Experimental results

MnTiO3 was studied experimentally, and its Curie-Weiss temperature equals -219 K.

FeCl3 (hexagonal) was studied experimentally, and its Curie-Weiss temperature equals -11.5 K.

As measured, Ti4O7 (Curie-Weiss fit above the transition up to 500 K, with temperature-independent term) is found to have a Curie-Weiss temperature of -28.84 K.

NH4CrF3 was studied experimentally, and its Curie-Weiss temperature equals -32 K.

As measured, KMnF3 (cubic perovskite, grown from KCl melt, fit above 100 K) is found to have a Curie-Weiss temperature of -204 K.

Nd0.5Ca0.3Sr0.2MnO3 was studied experimentally, and its Curie-Weiss temperature equals 196.97 K.

LiVO1.9F0.1 (polycrystal, rhombohedral, low-temperature phase, fit below 400 K with constant term) was studied experimentally, and its Curie-Weiss temperature equals -3.2 K.

DyRh2Si2 was studied experimentally, and its Curie-Weiss temperature equals 7 K.

HoAlO3 (powder, Curie-Weiss fit below 350 K) was studied experimentally, and its Curie-Weiss temperature equals -4 K.

As measured, CuClLaTa2O7 (P4/mmm) is found to have a Curie-Weiss temperature of -1.2 K.

Pr2O2Bi (I4/mmm, ThCr2Si2 type) was studied experimentally, and its Curie-Weiss temperature equals -25.1 K.

As measured, GdNiGe2 (Cmcm, CeNiSi2 type) is found to have a Curie-Weiss temperature of -33 K.

CsMoF6 was studied experimentally, and its Curie-Weiss temperature equals -224 K.

LaMnO3 was studied experimentally, and its Curie-Weiss temperature equals 40 K.

As measured, UPt5 (F-43m, AuBe5 type) is found to have a Curie-Weiss temperature of -310 K.

As measured, NiSO4(H2O)4 (powder, Curie-Weiss fit below 133.4 K, 92 to 133.4 K) is found to have a Curie-Weiss temperature of -1.9 K.